Reported measurements

By experiment, one obtains for BaSO4 (barite, isotropic polycrystal average) a transverse speed of sound of 2.3 km/s.
By experiment, one obtains for GaSb a transverse speed of sound of 2.52 km/s.
Measurements on TlSr2PrCu2O7 (ceramic, 1212, corrected for porosity, at 10 MHz, minor 1201 phase present, 80 K) yield a transverse speed of sound of 2.03 km/s.
Measurements on TlCdF3 (Pm-3m, perovskite (cubic), Hill average from single-crystal constants, 298 K) yield a transverse speed of sound of 1.766 km/s.